Reported measurements

When EuO (Fm-3m, NaCl type) is measured, the Curie temperature is 73 K.
Researchers measured Ni2MnIn (Fm-3m, L2_1) and found that its Curie temperature is 317 K.
When Cu2MnAl (Heusler) is measured, the Curie temperature is 600 K.
When GdFe10.5V1.5 (I4/mmm, ThMn12 type) is measured, the Curie temperature is 635 K.